Measured properties

Q: What unit cell has been measured for ZrAs (Fm-3m, B1)?
A: a = 5.434 Å.

Q: What unit cell has been measured for SiC (P63mc, ceramic, 6H)?
A: a = 3.081 Å, c = 15.11 Å.

Task: give the experimental result for Ca(Dy0.5Ta0.5)O3 (monoclinic).
Answer: unit cell a = 4.03 Å, b = 4.03 Å, c = 4.03 Å

Task: give the experimental result for NiAs2 (Pa-3, pyrite, 298 K).
Answer: unit cell a = 5.763 Å

Q: What unit cell has been measured for USi (FeB type)?
A: a = 5.66 Å, b = 7.67 Å, c = 3.91 Å.

Q: What unit cell has been measured for CaFe4O7?
A: a = 10.409 Å, b = 6.005 Å, c = 31.64 Å.

Task: give the experimental result for TaF5 (MoF5 type, monoclinic).
Answer: unit cell a = 9.63 Å, b = 14.43 Å, c = 5.12 Å

Q: What unit cell has been measured for Co0.64Ge0.36 (filled-up NiAs (B8) type)?
A: a = 3.933 Å, c = 5.013 Å.

Q: What unit cell has been measured for NdMn2Si2 (I4/mmm, powder, ThCr2Si2 type)?
A: a = 4.015 Å, c = 10.542 Å.

Task: give the experimental result for Na0.74Ag1.26BaSnS4 (tetragonal).
Answer: unit cell a = 7.052 Å, c = 8.069 Å

Task: give the experimental result for Pb5Cl(AsO4)3 (P63/m, H5_7 type).
Answer: unit cell a = 10.22 Å, c = 7.43 Å

Task: give the experimental result for Sb2S3 (powder, orthorhombic).
Answer: unit cell a = 11.195 Å, b = 11.279 Å, c = 3.827 Å

Task: give the experimental result for IF7 (solid II, cubic, 165 K).
Answer: unit cell a = 6.28 Å

Q: What unit cell has been measured for YAsO4 (I41/amd, chernovite)?
A: a = 7.039 Å, c = 6.272 Å.

Q: What unit cell has been measured for Y6Mn23H25?
A: a = 12.842 Å.

Task: give the experimental result for Mn5C2 (powder, monoclinic).
Answer: unit cell a = 11.673 Å, b = 4.584 Å, c = 5.095 Å

Q: What unit cell has been measured for Rb6AlSb3 (monoclinic)?
A: a = 10.624 Å, b = 6.26 Å, c = 12.377 Å.

Task: give the experimental result for AlAs (F-43m, sphalerite, 298 K).
Answer: unit cell a = 5.662 Å

Task: give the experimental result for ZnO (P63mc, wurtzite).
Answer: unit cell a = 3.24 Å, c = 5.18 Å

Task: give the experimental result for KNbO3 (orthorhombic).
Answer: unit cell a = 5.721 Å, b = 3.973 Å

Task: give the experimental result for MgCe6Si2S14 (hexagonal).
Answer: unit cell a = 10.287 Å

Q: What unit cell has been measured for TaCo2 (β, f.c.c.)?
A: a = 6.729 Å.

Q: What unit cell has been measured for Cs0.13TiO2 (I41/a, hollandite-type superstructure)?
A: a = 14.525 Å, c = 5.943 Å.

Task: give the experimental result for Ir2P (cubic).
Answer: unit cell a = 5.543 Å

Task: give the experimental result for HgS (F-43m, β, zincblende, 298 K).
Answer: unit cell a = 5.84 Å

Task: give the experimental result for K(UO2)(VO4) (anhydrous carnotite, synthetic anhydrous salt).
Answer: unit cell a = 6.59 Å, b = 8.4 Å, c = 10.43 Å

Task: give the experimental result for K3CoF6 (powder, indexed as cubic, lattice actually slightly distorted).
Answer: unit cell a = 8.55 Å

Task: give the experimental result for YBa2Cu3O6 (P4/mmm, tetragonal, 5 K).
Answer: unit cell a = 3.85 Å, c = 11.82 Å

Task: give the experimental result for CaAl2Si2O7(OH)2(H2O) (lawsonite).
Answer: unit cell a = 5.846 Å, b = 8.788 Å, c = 13.129 Å

Q: What unit cell has been measured for NbAl3 (I4/mmm, D0_22, enlarged cell, a is sqrt2 times conventional)?
A: a = 5.438 Å.

Task: give the experimental result for Tl2CaFe(NO2)6 (J2_1 or related cubic structure).
Answer: unit cell a = 10.32 Å

Q: What unit cell has been measured for (NH4)2PdCl4 (tetragonal)?
A: c = 4.26 Å.